{"formula": "CdCr2Se4 (spinel, 300 K)", "source": "experimental", "static permittivity": 10.28}
{"formula": "RbF (Fm-3m, NaCl structure, 500 Hz to 20 MHz, 300 K)", "source": "experimental", "static permittivity": 6.5}
{"formula": "Ba0.56Sr0.44TiO3 (film, at 1 MHz, MOCVD film on p-Si, MIS structure)", "source": "experimental", "static permittivity": 220}
{"formula": "Mg4NbTaO9 (ceramic, ordered corundum-type, at microwave frequencies)", "source": "experimental", "static permittivity": 11.8}
{"formula": "Ba0.6Sr0.4TiO3 (film, perovskite, at 1 GHz, sputtered film)", "source": "experimental", "static permittivity": 554}
{"formula": "BaTi(BO3)2 (ceramic, microwave frequency)", "source": "experimental", "static permittivity": 11.5}
{"formula": "K2SO4 (Pnma, arcanite, at 4 MHz)", "source": "experimental", "static permittivity": 6.3}
{"formula": "KMg3AlSi3O10F2 (fluorophlogopite, at 1 MHz, synthetic mica, 298 K)", "source": "experimental", "static permittivity": 6.5}
{"formula": "SrTiO3 (film, approximate, at 7.2 GHz, mainly in-plane component, 440 nm film on LaAlO3, in the basal plane, 298 K)", "source": "experimental", "static permittivity": 180}
{"formula": "BeO (ceramic, commercial substrate ceramic, 99.5 wt% BeO)", "source": "experimental", "static permittivity": 6.7}
{"formula": "Y(Ti0.5W0.5)O4 (ceramic, microwave frequency)", "source": "experimental", "static permittivity": 19.33}
{"formula": "K0.45Na0.55NbO3 (ceramic, poled ceramic, eps11, clamped (constant strain), doped with 0.5 mol% K4CuNb8O23, 298 K)", "source": "experimental", "static permittivity": 310}
{"formula": "LiVO3 (along Z)", "source": "experimental", "static permittivity": 20}
{"formula": "Bi0.7Dy0.2La0.1Fe0.9Sc0.1O3 (film, rhombohedral perovskite, at 10 kHz, polycrystalline sol-gel film)", "source": "experimental", "static permittivity": 90}
{"formula": "Al2O3 (ceramic, at 8500 MHz, 99.5% alumina commercial ceramic, density 3.86, 298 K)", "source": "experimental", "static permittivity": 9.37}
{"formula": "Al2O3 (ceramic, at 1 MHz)", "source": "experimental", "static permittivity": 9.9}
{"formula": "Ba3Sr2Nb4O15 (ceramic, microwave frequency)", "source": "experimental", "static permittivity": 50}
{"formula": "PbHfO3 (at 100 kHz, 300 K)", "source": "experimental", "static permittivity": 390}
{"formula": "BaSO4 (barite, at radio frequencies, along a)", "source": "experimental", "static permittivity": 7.85}
{"formula": "PbZr0.65Ti0.35O3 (film, at 1 kHz, oriented film, along [111])", "source": "experimental", "static permittivity": 1170}
{"formula": "MnWO4 (component eps33, at 5 to 500 kHz, 298 K)", "source": "experimental", "static permittivity": 16.5}
{"formula": "Cu2O (Pn-3m, cuprite)", "source": "experimental", "static permittivity": 7.11}
{"formula": "Ta2O5 (film, typical value, anodic film)", "source": "experimental", "static permittivity": 25}
{"formula": "CdS (P63mc, wurtzite, in the basal plane)", "source": "experimental", "static permittivity": 8.47}
{"formula": "CaSO4(H2O)2 (gypsum)", "source": "experimental", "static permittivity": 7.5}
{"formula": "MgTiO3 (ceramic, at 1 MHz)", "source": "experimental", "static permittivity": 16}
{"formula": "ZnO (film, c-axis oriented film on glass)", "source": "experimental", "static permittivity": 8.5}
{"formula": "CaMg(CO3)2 (dolomite, mean value for natural mineral)", "source": "experimental", "static permittivity": 6.8}
{"formula": "Si (diamond, 300 K)", "source": "experimental", "static permittivity": 11.9}
{"formula": "KH2PO4 (constant strain (clamped), in the basal plane)", "source": "experimental", "static permittivity": 42}
{"formula": "Na2HAsO4(H2O)12 (second principal value, monoclinic crystal)", "source": "experimental", "static permittivity": 5.91}
{"formula": "BeO (ceramic, 99.5% BeO, at 10 GHz)", "source": "experimental", "static permittivity": 6.4}